Reported measurements

According to lab measurements, CdS (P63mc, wurtzite) has an elastic constant C33 of 95 GPa. According to lab measurements, Zn (hexagonal, 293 K) has an elastic constant C33 of 61 GPa. According to lab measurements, CdS (300 K) has an elastic constant C33 of 94 GPa. According to lab measurements, MgSiO3 (enstatite (orthorhombic)) has an elastic constant C33 of 214 GPa. According to lab measurements, Lu (P63/mmc, hcp, adiabatic, 300 K) has an elastic constant C33 of 81 GPa. According to lab measurements, Al2O3 (rhombohedral) has an elastic constant C33 of 502 GPa. In the laboratory, MgSiO3 (perovskite, orthorhombic, adiabatic, 298 K) shows an elastic constant C33 of 435 GPa. According to lab measurements, Er (P63/mmc, hcp, 298 K) has an elastic constant C33 of 86 GPa. According to lab measurements, PbTiO3 has an elastic constant C33 of 105 GPa. According to lab measurements, Ba2NaNb5O15 (orthorhombic) has an elastic constant C33 of 135 GPa. In the laboratory, Ag2Al (hcp) shows an elastic constant C33 of 168 GPa. According to lab measurements, TiO2 (P42/mnm, rutile, 298 K) has an elastic constant C33 of 480 GPa.